| Compound | Bandgap (eV) |
|---|---|
| ytterbium ferrite (YbFeO3) | 2.1 |
| yttrium oxysulfide (Y2O2S) | 4.7 |